Measured properties

Researchers measured GdMo6S8 (Chevrel phase) and found that its superconducting temperature is 1.4 K.
Researchers measured HgBa2Ca2Cu3O8 (nominal oxygen content) and found that its superconducting temperature is 133 K.
Researchers measured Be (fixed-point device reference value) and found that its superconducting temperature is 0.021 K.
Researchers measured ZrS (Fm-3m, NaCl type, 20% vacancies) and found that its superconducting temperature is 3.3 K.
Researchers measured TlBa2Ca3Cu4O11 (Tl1234) and found that its superconducting temperature is 122 K.
When BiCe0.2F0.5La0.2Nd0.2Pr0.2S2Sm0.2O0.5 (P4/nmm) is measured, the superconducting temperature is 3.8 K.
When FeSe (β (PbO type), approximate value) is measured, the superconducting temperature is 8 K.
When Nb is measured, the superconducting temperature is 9 K.
Researchers measured PdTe2 (P-3m1, C6, unannealed) and found that its superconducting temperature is 1.5 K.
When TlBa2Ca2Cu3O9 (Tl-1223, optimally doped) is measured, the superconducting temperature is 124 K.
Researchers measured Cr3Rh and found that its superconducting temperature is 0.072 K.
When CoSi2 is measured, the superconducting temperature is 1.4 K.
When U (ambient pressure) is measured, the superconducting temperature is 0.1 K.
Researchers measured FeB4 (Pnnm, orthorhombic, synthesised at high pressure) and found that its superconducting temperature is 2.9 K.
When Mo is measured, the superconducting temperature is 0.98 K.
When Ta3Ge (Pm-3n, film, A15, composition approximate) is measured, the superconducting temperature is 8 K.
When KHgC8 (some samples lower unless hydrogenated) is measured, the superconducting temperature is 1.9 K.
When GdBa2Cu3O7 (ceramic, YBa2Cu3Oz type (123), nominal formula, oxygen content not determined) is measured, the superconducting temperature is 87 K.
When Nb0.44Ti0.56 is measured, the superconducting temperature is 10 K.
When PbSr2CaCu2O7 (Pb-1212, highest reported, ideal formula) is measured, the superconducting temperature is 70 K.
Researchers measured Nb58Rh42 (amorphous, liquid-quenched) and found that its superconducting temperature is 4.7 K.
When Nb3Sn (amorphous, approximate) is measured, the superconducting temperature is 3 K.
Researchers measured Bi2Sr2CaCu2O8 and found that its superconducting temperature is 90 K.
Researchers measured YBa2Cu3O6.7 (powder) and found that its superconducting temperature is 67 K.